Laboratory data

## YBa2Cu3O7 (1s, Cu plane oxygen component, for O)
Measured results
core-level binding energy: 529.1 eV

## GaAs (2p3/2, for Ga)
Measured results
core-level binding energy: 1117.3 eV

## Fe2O3 (2p3/2, for Fe)
Measured results
core-level binding energy: 710.5 eV

## Pd0.402Ag0.598 (3d3/2, for Ag)
Measured results
core-level binding energy: 373.6 eV

## K3FeF6 (2p3/2, for Fe)
Measured results
core-level binding energy: 714.1 eV

## In2O3 (3s, for In)
Measured results
core-level binding energy: 828 eV

## Sn (4d3/2, for Sn)
Measured results
core-level binding energy: 25.7 eV

## Li2Si2O5 (amorphous, O 1s, bridging oxygen, un-nucleated glass, C 1s at 284.8 eV, for O)
Measured results
core-level binding energy: 531.2 eV